Reported measurements

Q: What piezoelectric coefficient e33 has been measured for Ba0.4Na0.2NbO3 (orthorhombic mm2)?
A: 4.15 C/m².